| composition | stacking-fault energy [J/m²], lab-measured |
|---|---|
| Ni (Fm-3m, fcc) | 0.125 |
| Pd ((111) face, intrinsic fault) | 0.18 |
| AlN (P63mc, (0001) face, wurtzite, basal-plane fault) | 0.22 |
| Ni (Fm-3m, fcc, 300 K) | 0.13 |
| CrFeCoNiPd (298 K) | 0.066 |
| SiC (6H, basal plane) | 0.0025 |
| C (graphite) | 0.0005 |
| GaAs (Te-doped, about 1e18 cm-3) | 0.023 |
| Co (fcc, intrinsic fault, 773 K) | 0.015 |
| Au (intrinsic fault, indirect from stress-strain curve) | 0.032 |
| GaAs (F-43m, zincblende) | 0.045 |
| Pt (intrinsic) | 0.322 |
| Ni3Fe (Pm-3m, L1_2, complex stacking fault (CSF), ordered phase) | 0.1 |
| Pd0.4Ag0.6 (intrinsic fault, 298 K) | 0.075 |
| Ag0.825Al0.175 (intrinsic fault, 298 K) | 0.002 |
| CoSi2 ((001) face, [010](001) slip, 62 degree dislocation, anisotropic elasticity) | 0.181 |
| Si | 0.07 |
| Ag0.75Zn0.25 | 0.003 |